Measured properties

By experiment, one obtains for Eu2(SO4)3(H2O)8 (monoclinic) a unit cell of a = 18.317 Å, b = 6.75 Å, c = 13.564 Å.